By experiment, one obtains for Na3CoF6 (for Co, 300 K) an effective paramagnetic moment of 5.39 μB.
Measurements on RuO2 (from susceptibility, for Ru) yield an effective paramagnetic moment of 0.6 μB.
Measurements on BaFe4Sb12 (Im-3, filled skutterudite, for Fe) yield an effective paramagnetic moment of 1.5 μB.
By experiment, one obtains for YbFe4Sb12 (filled skutterudite, per formula unit (one Yb), Curie-Weiss fit above 100 K, Fe-Sb framework contribution not separated) an effective paramagnetic moment of 3.09 μB.
By experiment, one obtains for GdCu4Ag (F-43m, polycrystal, AuBe5 type, for Gd) an effective paramagnetic moment of 7.86 μB.
Measurements on HoPt2Al3 (Cmmm, YPt2Al3 type, for Ho) yield an effective paramagnetic moment of 10.59 μB.
By experiment, one obtains for PuF4 (for Pu) an effective paramagnetic moment of 2.98 μB.
Measurements on CeAuIn (Fe2P type, for Ce) yield an effective paramagnetic moment of 2.1 μB.